Measured properties

composition	density (measured) [g/cm³]
Ag3CuS2 (jalpaite)	6.93
SiO2 (amorphous, vitreous silica aged at 1400 C, 293 K)	2.203